Experimental results

When CdS is measured, the electronic permittivity is 5.2. When NbO2 (low-temperature phase (distorted rutile), in the basal plane, 298 K) is measured, the electronic permittivity is 7.2. Researchers measured RbCl (at 5 K or lower, 5 K) and found that its electronic permittivity is 2.2. Researchers measured RbBr (from n squared) and found that its electronic permittivity is 2.3. When Mg2Ge (Fm-3m) is measured, the electronic permittivity is 13.9. Researchers measured CdCr2S4 (Fd-3m, spinel, 79 K) and found that its electronic permittivity is 7.84. Researchers measured InP and found that its electronic permittivity is 9.55. When GaAs (F-43m, zincblende, 298 K) is measured, the electronic permittivity is 11. Researchers measured CsI (table mostly at 300 K) and found that its electronic permittivity is 3. Researchers measured BeO (infrared Lorentz oscillator parameter) and found that its electronic permittivity is 2.93. When MoTe2 (P63/mmc, 2H, derived from reflectance at 1.6 um, liquid-nitrogen temperature, along c, 77 K) is measured, the electronic permittivity is 8.4. When CuInSe2 is measured, the electronic permittivity is 8.1. When KNbO3 (n^2 extrapolated to infinite wavelength, along c, 298 K) is measured, the electronic permittivity is 4.4192. Researchers measured AgCNO (fulminate) and found that its electronic permittivity is 6.8. Researchers measured CuI (ZnS structure) and found that its electronic permittivity is 4.84. When Ba0.5Sr0.5TiO3 (film, square of refractive index, film deposited at 40% OMR, 298 K) is measured, the electronic permittivity is 5.72. When NaCl is measured, the electronic permittivity is 2.4. When InN (F-43m, film, 3.8e+19 carriers per cm³, zincblende, n-type, degenerate, 298 K) is measured, the electronic permittivity is 6.64. When TiO2 (P42/mnm, rutile, square of refractive index) is measured, the electronic permittivity is 7.3. When SrTiO3 is measured, the electronic permittivity is 5.2. Researchers measured EuWO4 (I41/a, scheelite type) and found that its electronic permittivity is 3.24. Researchers measured GaAs (F-43m, zincblende) and found that its electronic permittivity is 10.9. Researchers measured KCl (sylvite, at optical frequencies) and found that its electronic permittivity is 2.2. When AgGaSe2 (298 K) is measured, the electronic permittivity is 6.8.